According to lab measurements, Cu0.58Ni0.42 (573 K) has a resistivity of 48.5 μΩ cm.
In the laboratory, VC shows a resistivity of 150 μΩ cm.
In the laboratory, Al64Cu20Co15Si1 (decagonal quasicrystal, in quasiperiodic plane, in the basal plane, 298 K) shows a resistivity of 429.2 μΩ cm.
According to lab measurements, W (aged filament, 800 K) has a resistivity of 18.51 μΩ cm.
According to lab measurements, Zn (metallurgical (not electrodeposited)) has a resistivity of 6.2 μΩ cm.
According to lab measurements, Be (α hcp, 293 K) has a resistivity of 4 μΩ cm.
According to lab measurements, Ag (electrical conductivity, 99.98% pure) has a resistivity of 1.629 μΩ cm.
According to lab measurements, In (291 K) has a resistivity of 9.1 μΩ cm.